Y5Si3 by measurement -> density 4.56 g/cm³
CuDyPbS3 (orthorhombic) by measurement -> density 6.802 g/cm³
Al8C3N4 by measurement -> density 3.05 g/cm³
UAlMn (P63/mmc, MgZn2 type (C14)) by measurement -> density 10.58 g/cm³